Values from experiment

Researchers measured NbPd3 (β, oP24) and found that its unit cell is a = 5.486 Å, b = 4.845 Å, c = 13.6 Å.
When GdAsSe (orthorhombic, distorted PbFCl type) is measured, the unit cell is a = 3.99 Å, b = 3.95 Å, c = 8.77 Å.